Reported measurements

By experiment, one obtains for Nb0.9V0.1 a superconducting temperature of 6.69 K.
Measurements on V3Ga (Pm-3n, A15) yield a superconducting temperature of 14.4 K.
Measurements on RuSr2GdCu2O8 (ceramic, Ru1212, onset, as-prepared) yield a superconducting temperature of 43 K.
By experiment, one obtains for PrRu4Sb12 (filled skutterudite, zero field) a superconducting temperature of 1.1 K.
Measurements on YBa2Cu3O7 (film, typical resistive onset) yield a superconducting temperature of 89 K.
By experiment, one obtains for UBe12.88Ga0.12 (as cast) a superconducting temperature of 0.6 K.
By experiment, one obtains for Mo6Se8 (rhombohedral Chevrel phase) a superconducting temperature of 6.3 K.
Measurements on HgBa2Ca3Cu4O10 (optimal Tc, nominal oxygen content) yield a superconducting temperature of 126 K.
By experiment, one obtains for HgBa2CaCu2O6 (film, Hg-1212, zero resistance, c-axis film on SrTiO3) a superconducting temperature of 125.2 K.
By experiment, one obtains for GeTe (1.2e+21 carriers per cm³, approximate, p-type) a superconducting temperature of 0.4 K.
Measurements on La1.89Ce0.11CuO4 (film, zero resistance, film on LaAlO3 with 20 nm BaTiO3 buffer) yield a superconducting temperature of 15 K.
By experiment, one obtains for Tl0.5Pb0.5CaSr2Cu2O7 (approximate maximum value) a superconducting temperature of 90 K.
By experiment, one obtains for PrTi2Al20 a superconducting temperature of 0.2 K.
By experiment, one obtains for Ba0.6K0.4BiO3 (approximate composition and value) a superconducting temperature of 30 K.
Measurements on YBa2Cu3O7 (film, zero resistance, best film on (100) MgO) yield a superconducting temperature of 89 K.
By experiment, one obtains for GdSr2Cu2RuO8 (approximate) a superconducting temperature of 45 K.
Measurements on PrRu4Sb12 (filled skutterudite) yield a superconducting temperature of 1.1 K.
By experiment, one obtains for Tl2Ba2Ca3Cu4O12 a superconducting temperature of 112 K.
By experiment, one obtains for HgBa2CuO4 (optimal doping) a superconducting temperature of 95 K.
By experiment, one obtains for Tl2Ba2CuO6 (Tl-2201) a superconducting temperature of 95 K.
Measurements on BiRu (monoclinic) yield a superconducting temperature of 5.7 K.
By experiment, one obtains for DyBa2Cu4O8 a superconducting temperature of 76 K.
By experiment, one obtains for Nb3Sn (Pm-3n, A15, highest reported at stoichiometric composition) a superconducting temperature of 18.2 K.
By experiment, one obtains for InHg a superconducting temperature of 3.8 K.
By experiment, one obtains for Nb3Ge (approximate) a superconducting temperature of 23 K.
By experiment, one obtains for MgB2 (polycrystal, shock-wave consolidated at 940 C, oxide-free) a superconducting temperature of 38.5 K.
By experiment, one obtains for SNBr0.4 (brominated polythiazyl (SNBr0.4)x) a superconducting temperature of 0.36 K.
By experiment, one obtains for ErRh1.1Sn3.6 (tetragonal phase II, reentrant, magnetic transition at 0.46 K) a superconducting temperature of 1.36 K.
By experiment, one obtains for AuAl2 a superconducting temperature of 0.15988 K.
Measurements on YBa2Cu3O6.7 yield a superconducting temperature of 60 K.
By experiment, one obtains for PrOs4Sb12 (upper of two transitions, attributed to Pr-deficient regions) a superconducting temperature of 1.85 K.
Measurements on Tl2Ba2CaCu2O8 (polycrystal, 2212, zero resistance) yield a superconducting temperature of 98 K.